## SiC (ceramic, typical structural ceramic, 293 to 673 K)
Measured results
linear thermal expansion coefficient: 3.5 10⁻⁶/K

## W (773 K)
Measured results
linear thermal expansion coefficient: 4.6 10⁻⁶/K

## U (α, along b, 293 to 773 K)
Measured results
linear thermal expansion coefficient: -6.3 10⁻⁶/K

## Ga (average)
Measured results
linear thermal expansion coefficient: 18 10⁻⁶/K

## U0.96Pu0.04O2 (Fm-3m, fluorite)
Measured results
linear thermal expansion coefficient: 10.15 10⁻⁶/K

## CaZrO3 (mean over a temperature range)
Measured results
linear thermal expansion coefficient: 10.5 10⁻⁶/K

## AlN (along c, 293 to 673 K)
Measured results
linear thermal expansion coefficient: 4.65 10⁻⁶/K

## Fe2O3 (R-3c, hematite, in the basal plane, 298 K)
Measured results
linear thermal expansion coefficient: 11.72 10⁻⁶/K

## Cr
Measured results
linear thermal expansion coefficient: 7.4 10⁻⁶/K

## BaO (mean)
Measured results
linear thermal expansion coefficient: 17.8 10⁻⁶/K

## V (bcc, 273 to 373 K)
Measured results
linear thermal expansion coefficient: 8.3 10⁻⁶/K

## C (diamond)
Measured results
linear thermal expansion coefficient: 0.9 10⁻⁶/K

## Al2O3 (ceramic, 99.9% pure, sintered, 298 to 773 K)
Measured results
linear thermal expansion coefficient: 7.4 10⁻⁶/K

## NbC (cubic)
Measured results
linear thermal expansion coefficient: 6.7 10⁻⁶/K

## V (150 K)
Measured results
linear thermal expansion coefficient: 6.5 10⁻⁶/K

## Np (α, along a, 293 to 548 K)
Measured results
linear thermal expansion coefficient: 24 10⁻⁶/K

## UN (fcc)
Measured results
linear thermal expansion coefficient: 8 10⁻⁶/K

## HfMnMo2PO12 (ceramic, oxygen-deficient, 298 to 420 K)
Measured results
linear thermal expansion coefficient: -3.59 10⁻⁶/K

## ZnF2 (along c, 300 K)
Measured results
linear thermal expansion coefficient: 11.3 10⁻⁶/K

## HfW1.85V0.15O7.925 (cubic, 431 to 573 K)
Measured results
linear thermal expansion coefficient: -4.5 10⁻⁶/K

## Ta (300 K)
Measured results
linear thermal expansion coefficient: 6.08 10⁻⁶/K

## La0.7Sr0.3Cr0.8Ti0.2O3 (ceramic)
Measured results
linear thermal expansion coefficient: 10.7 10⁻⁶/K

## ZrO2 (monoclinic, 298 to 1273 K)
Measured results
linear thermal expansion coefficient: 7.59 10⁻⁶/K

## CaO (298 to 773 K)
Measured results
linear thermal expansion coefficient: 11.79 10⁻⁶/K

## Ce2C3 (I-43d, polycrystal, Pu2C3 type, 373 to 1173 K)
Measured results
linear thermal expansion coefficient: 14.7 10⁻⁶/K

## Ti3SiC2
Measured results
linear thermal expansion coefficient: 9.2 10⁻⁶/K

## LiF (75 K)
Measured results
linear thermal expansion coefficient: 5.5 10⁻⁶/K

## ZrC (Fm-3m, NaCl type, nominal 20-1000 C mean, from bond distances, 293 to 1273 K)
Measured results
linear thermal expansion coefficient: 7 10⁻⁶/K

## SiO2 (amorphous, 289 to 1273 K)
Measured results
linear thermal expansion coefficient: 0.58 10⁻⁶/K

## BiB3O6 (along c, 298 to 573 K)
Measured results
linear thermal expansion coefficient: 7.7 10⁻⁶/K

## Al (listed at 100 °C, possibly mean from 0 °C, 373 K)
Measured results
linear thermal expansion coefficient: 23.8 10⁻⁶/K

## B4C (ceramic, hot pressed)
Measured results
linear thermal expansion coefficient: 4.5 10⁻⁶/K